Reported measurements

Task: give the experimental result for ZnAl2O4 (Fd-3m, powder, spinel, isothermal, third-order Birch-Murnaghan fit, 298 K).
Answer: bulk modulus 204 GPa

Task: give the experimental result for ZnSe.
Answer: bulk modulus 62.4 GPa

Q: What bulk modulus has been measured for FeTiO3 (R-3, ilmenite, isothermal, K' assumed 4)?
A: 177 GPa.

Q: What bulk modulus has been measured for Al?
A: 75.2 GPa.

Task: give the experimental result for Zr.
Answer: bulk modulus 97.6 GPa

Task: give the experimental result for Mg2SiO4 (polycrystal, forsterite, adiabatic, polycrystalline average, 298 K).
Answer: bulk modulus 129 GPa

Task: give the experimental result for H2O (hexagonal ice, adiabatic, Hill average from single-crystal elastic constants, 257 K).
Answer: bulk modulus 8.47 GPa

Q: What bulk modulus has been measured for NH4Cl (solid, from single-crystal elastic constants, cubic, 298 K)?
A: 19.1 GPa.